Si (doped with 5e20 B/cm3, effective value possibly raised by Cu-B pairing, for Cu, 673 to 973 K) was studied experimentally, and its activation energy of diffusion equals 0.43 eV.

As measured, Au (fcc, volume self-diffusion, for Au) is found to have an activation energy of diffusion of 1.82 eV.

As measured, Pr7O12 (iota, self-diffusion, larger oxygen excess, at constant oxygen pressure, for O) is found to have an activation energy of diffusion of 0.356 eV.

SiO2 (amorphous, film, from P2O5 vapour, phosphosilicate glass forms, for P, 1398 to 1523 K) was studied experimentally, and its activation energy of diffusion equals 1.4 eV.

As measured, Ni3Sn2 (P63/mmc, B8_2, for Sn, in the basal plane) is found to have an activation energy of diffusion of 3.07 eV.

As measured, KCl (high-temperature region, BiCl3 surface source, attributed to Bi2+ by vacancies, for Bi) is found to have an activation energy of diffusion of 0.97 eV.

Na (for Na) was studied experimentally, and its activation energy of diffusion equals 0.45532 eV.

Si (for Co) was studied experimentally, and its activation energy of diffusion equals 0.37 eV.

As measured, Si (intrinsic, singly negative vacancy term, for Si) is found to have an activation energy of diffusion of 4.54 eV.

As measured, AgCl (for Mn, 573 to 703 K) is found to have an activation energy of diffusion of 1.27 eV.

As measured, LiAl11O17 (P63/mmc, β-alumina, nonstoichiometric, for Li) is found to have an activation energy of diffusion of 0.38 eV.

Si (intrinsic, neutral-vacancy component, for Sb) was studied experimentally, and its activation energy of diffusion equals 3.65 eV.

As measured, Ge (for B, 1033 to 1123 K) is found to have an activation energy of diffusion of 4.5 eV.

Cu (for Si) was studied experimentally, and its activation energy of diffusion equals 1.7324 eV.

As measured, NaCl (from mobility, for Cu) is found to have an activation energy of diffusion of 1.0858 eV.

Bi2O3 (powder, pressed powder, in air, for Bi, 873 to 973 K) was studied experimentally, and its activation energy of diffusion equals 0.9 eV.

Fe (Fm-3m, γ (fcc), for Fe) was studied experimentally, and its activation energy of diffusion equals 2.91 eV.

As measured, GaSb (for Te) is found to have an activation energy of diffusion of 1.2 eV.

As measured, Si0.79Ge0.21 (for Sn) is found to have an activation energy of diffusion of 4.61 eV.

As measured, GaAs (for Sn, 1333 to 1473 K) is found to have an activation energy of diffusion of 2.5 eV.

SiO2 (amorphous, film, for P) was studied experimentally, and its activation energy of diffusion equals 4.03 eV.

Ge (self-diffusion, intrinsic, for Ge, 1039 to 1201 K) was studied experimentally, and its activation energy of diffusion equals 2.97 eV.

As measured, Ag (for O, 1023 to 1223 K) is found to have an activation energy of diffusion of 0.50303 eV.